Task: give the experimental result for W2C (hexagonal, effective work function, 1800 K).
Answer: work function 4.6 eV

Q: What work function has been measured for SnO2 (P42/mnm, rutile, nominal, varies with doping and surface)?
A: 4.9 eV.

Q: What work function has been measured for Ta (zero-temperature intercept of linear fit in T)?
A: 4.3 eV.

Task: give the experimental result for Th (apparent Richardson value, uncorrected for temperature dependence).
Answer: work function 3.4 eV

Q: What work function has been measured for Os?
A: 5.4 eV.

Task: give the experimental result for Pb.
Answer: work function 4.1 eV

Q: What work function has been measured for Pb ((111) face)?
A: 4 eV.

Task: give the experimental result for SiO2.
Answer: work function 5 eV

Task: give the experimental result for Ge ((111) face, freshly cleaved surface).
Answer: work function 4.8 eV

Task: give the experimental result for FeB.
Answer: work function 3.6 eV

Task: give the experimental result for Rb (relatively uncertain value).
Answer: work function 2.2 eV

Task: give the experimental result for Fe (bcc, approximate).
Answer: work function 4.8 eV

Task: give the experimental result for Sb2Te3.
Answer: work function 4.5 eV

Task: give the experimental result for Au (film, (111) face, gold layer grown on W(110)).
Answer: work function 5.3 eV

Q: What work function has been measured for Re (1325 to 2250 K)?
A: 5 eV.

Task: give the experimental result for GaAs ((100) face, p-type).
Answer: work function 4.4 eV

Q: What work function has been measured for HfC?
A: 3.4 eV.

Task: give the experimental result for VC0.88.
Answer: work function 3.9 eV

Q: What work function has been measured for ZnO ((0001) face, cleaved at 200 K and annealed to 400-700 K)?
A: 3.9 eV.

Task: give the experimental result for LaB6 ((100) face, activated above 1800 K, 300 K).
Answer: work function 2.6 eV

Q: What work function has been measured for BaB6?
A: 3.4 eV.

Task: give the experimental result for Fe (film, (100) face, fcc, epitaxial film a few monolayers thick on Cu(100)).
Answer: work function 4.7 eV

Task: give the experimental result for Rh (Fm-3m, fcc, thermal work function).
Answer: work function 4.7 eV

Q: What work function has been measured for W ((331) face, 78 K)?
A: 4.7 eV.